Fe72Pt28 (atomically ordered) was studied experimentally, and its Curie temperature equals 505 K.
As measured, La0.835Sr0.165MnO3 (polycrystal, orthorhombic O*) is found to have a Curie temperature of 256 K.
GdRuSi (P4/nmm, CeFeSi type) was studied experimentally, and its Curie temperature equals 78.3 K.
Tb(BrO3)3(H2O)9 was studied experimentally, and its Curie temperature equals 0.125 K.
As measured, Ni0.5Zn0.5Fe2O4 (Fd-3m, ceramic, spinel, ferrite phase in PZT composite) is found to have a Curie temperature of 549 K.
Fe3O4 (spinel (magnetite)) was studied experimentally, and its Curie temperature equals 860 K.
As measured, NiFe2O4 (Fd-3m, spinel, inverse spinel) is found to have a Curie temperature of 858 K.
As measured, Eu4Au (amorphous, approximate; splat-cooled foil; ac susceptibility peaks at 87 K) is found to have a Curie temperature of 120 K.